compound, source, Debye temperature [K]
CsCl, lab-measured, 175
"(La0.9Ba0.1)2CuO4 (nominal O4, calorimetric)", lab-measured, 330